Laboratory data

formula	standard entropy (lab-measured) [J/(mol K)]
HgSO4 (orthorhombic, 298 K)	140
W (bcc, 298 K)	33
Ge (cubic, 298 K)	31
Bi (298 K)	57